Experiments find that Pb9As4S15 (at 546 nm, gratonite, in air, in the basal plane) has a reflectance of 36.2 %.
Experiment gives AgAsS2 (R-3, at 400 nm, trechmannite, R2, lower of two polarised reflectances) a reflectance of 26.2 %.
Experiments find that Bi (at 650 nm) has a reflectance of 71.2 %.
Experiments find that Ag (at 589 nm, derived from measured n and k) has a reflectance of 94 %.
Experiment gives FeAsS (P21/c, at 580 nm, arsenopyrite, R1, polarised, polished section) a reflectance of 50.5 %.
Experiments find that Al (at 1550 nm, 298 K) has a reflectance of 97.78 %.
Experiment gives Mn (at 414 nm) a reflectance of 53.4 %.
Experiments find that InAs (at 413.3 nm, derived from ellipsometric n and k, 300 K) has a reflectance of 41.2 %.
Experiments find that Al (film, at 400 nm, coated plane mirror, directional-hemispherical) has a reflectance of 91.7 %.
Experiments find that NiS (R3m, at 546 nm, millerite, in the basal plane) has a reflectance of 50 %.
Experiments find that Cu (at 12000 nm, polished surface) has a reflectance of 98.4 %.
Experiment gives CuSe (klockmannite, orange light, polished section, in the basal plane) a reflectance of 15 %.